Laboratory data

## Mn3Zn0.5Ag0.5N (Pm-3m, ceramic, cubic antiperovskite, negative expansion region at magnetic transition, 18 K wide)
Experimental results
linear thermal expansion coefficient: -81 10⁻⁶/K

## Ge (diamond cubic, 298 K)
Experimental results
linear thermal expansion coefficient: 5.7 10⁻⁶/K